Laboratory data

Al0.508Ni0.492 (polycrystal, for Ni, 1273 to 1623 K) by measurement -> diffusion prefactor D0 0.23 cm²/s
Si (interstitial mechanism, for Au) by measurement -> diffusion prefactor D0 0.0002 cm²/s
SiC (for Al, 2073 to 2673 K) by measurement -> diffusion prefactor D0 8 cm²/s
Fe (α, for Fe, 973 to 1063 K) by measurement -> diffusion prefactor D0 2 cm²/s
Ni (polycrystal, for Au) by measurement -> diffusion prefactor D0 2 cm²/s
CoO (chemical diffusion, not self-diffusion, for Co) by measurement -> diffusion prefactor D0 0.0093 cm²/s
Ti (polycrystal, β, low-activation-energy term of two-exponential fit, for Nb, 1273 to 1923 K) by measurement -> diffusion prefactor D0 0.0013 cm²/s
Al (fcc, for Al, 673 to 883 K) by measurement -> diffusion prefactor D0 2.25 cm²/s
Zr (Im-3m, polycrystal, β, for Co, 1193 to 1873 K) by measurement -> diffusion prefactor D0 0.00326 cm²/s
Al0.527Ni0.473 (polycrystal, for Co, 1323 to 1623 K) by measurement -> diffusion prefactor D0 0.047 cm²/s
Fe0.972Co0.028 (for Co, 903 to 1023 K) by measurement -> diffusion prefactor D0 9.17 cm²/s
TiO2 (P42/mnm, rutile, 4He, natural sample, for He) by measurement -> diffusion prefactor D0 5.79 cm²/s
Na (bcc, for Na) by measurement -> diffusion prefactor D0 0.72 cm²/s
Si (interstitial diffusion, intrinsic Si, for Ti, 1223 to 1473 K) by measurement -> diffusion prefactor D0 0.0145 cm²/s
Fe0.839Cr0.161 (for Fe, 868 to 950 K) by measurement -> diffusion prefactor D0 1.25 cm²/s
Fe (α, for N) by measurement -> diffusion prefactor D0 0.007 cm²/s